Laboratory data

Task: give the experimental result for B2O3.
Answer: heat of fusion 5.75 kcal/mol

Task: give the experimental result for BaCl2.
Answer: heat of fusion 4 kcal/mol

Q: What heat of fusion has been measured for LiI?
A: 3.5 kcal/mol.

Task: give the experimental result for Ba.
Answer: heat of fusion 1.6 kcal/mol

Task: give the experimental result for CsF.
Answer: heat of fusion 5.19 kcal/mol

Task: give the experimental result for Nb2O5.
Answer: heat of fusion 24.2 kcal/mol

Q: What heat of fusion has been measured for NaNO3?
A: 3.49 kcal/mol.

Q: What heat of fusion has been measured for SnI4?
A: 4.53 kcal/mol.